Experimental results

GaN (substrate) was studied experimentally, and its thermal conductivity equals 2.3 W/(cm K). As measured, C (diamond, 298 K) is found to have a thermal conductivity of 25 W/(cm K). As measured, SiC (hexagonal, approximate) is found to have a thermal conductivity of 5 W/(cm K). Cr (polycrystal, 373.2 K) was studied experimentally, and its thermal conductivity equals 0.921 W/(cm K). As measured, Al2O3 (ceramic, 99.94% alumina, 298 K) is found to have a thermal conductivity of 0.42 W/(cm K). MgAl7O11.5 (spinel, 300.67 K) was studied experimentally, and its thermal conductivity equals 0.133 W/(cm K). Fe (99.998+% pure, 600 K) was studied experimentally, and its thermal conductivity equals 0.547 W/(cm K). As measured, InP (substrate, typical value) is found to have a thermal conductivity of 0.68 W/(cm K).